Experimental results

Ca3Al2Si3O12 (grossular, natural, 298 K) by measurement -> density 3.5 g/cm³
NiSi2 by measurement -> density 4.8 g/cm³
HfSiO4 (I41/a, scheelite type) by measurement -> density 7.8 g/cm³
PbO2 (α, orthorhombic) by measurement -> density 9.8 g/cm³
Sr2SnSe5 (orthorhombic, calculated from X-ray cell) by measurement -> density 5.3 g/cm³
Ce3Fe27.5V1.5H6.5 (C2/m, powder) by measurement -> density 7.6 g/cm³
Y2(SO4)3(H2O)8 (C2/c, monoclinic) by measurement -> density 2.6 g/cm³
TaAl3 (tetragonal, theoretical density) by measurement -> density 6.7 g/cm³
Na2HPO4(H2O)7 (298 K) by measurement -> density 1.7 g/cm³
Sm2(SO4)3(H2O)8 (C2/c) by measurement -> density 3 g/cm³
AlO(OH) by measurement -> density 3 g/cm³
MnFe2O4 (Fd-3m, spinel) by measurement -> density 5 g/cm³